Measured properties

composition, source, resistivity [μΩ cm]
"Pb (ideal, residual resistivity subtracted, 295 K)", measured, 21
VAl3, measured, 71
"Mg (at normal temperature, along a)", measured, 4.53
Fe (99.95 wt% Fe), measured, 10